[measured] Y1.3Eu1.7Al1Fe4O12 (Ia-3d, garnet): magnetic order = ferrimagnetic
[measured] CeCuAl3 (I4mm, BaNiSn3 type): magnetic order = antiferromagnetic